Experimental results

- W18O49 (monoclinic): unit cell (experimental) b = 3.775 Å, c = 13.98 Å
- Ba0.6Sr0.4Fe10MnTiO19 (P63/mmc, powder, M-type hexaferrite, milled 25 h, calcined at 1000 C, 100-150 nm grains): unit cell (experimental) a = 5.891 Å, c = 23.143 Å
- VS4 (patronite): unit cell (experimental) a = 6.775 Å, b = 10.42 Å, c = 12.11 Å
- Na2Sn(OH)6 (R-3, Na2Sn(OH)6 type): unit cell (experimental) a = 5.96 Å, c = 14.2 Å
- Fe0.45Mn0.50Al0.05 (Fm-3m, powder, fcc, disordered alloy, nearly constant across series): unit cell (experimental) a = 3.63 Å
- InGaZn4O7 (P63/mmc, (1,4)-type): unit cell (experimental) a = 3.284 Å, c = 32.89 Å
- CdS (P63mc, wurtzite): unit cell (experimental) a = 4.134 Å, c = 6.749 Å
- La1.5Ca0.5Co0.97Cr0.03O4 (nominal composition, approximate): unit cell (experimental) c = 12.373 Å
- SrF2 (300 K): unit cell (experimental) a = 5.8 Å
- Ca2MnO3.9F0.1 (I4/mmm, powder, K2NiF4 type, along a, 298 K): unit cell (experimental) a = 3.688 Å
- BaLiF3 (Pm-3m, perovskite): unit cell (experimental) a = 3.995 Å
- Cs2KNdCl6 (Fm-3m, elpasolite (cubic K2NaAlF6 type)): unit cell (experimental) a = 11.268 Å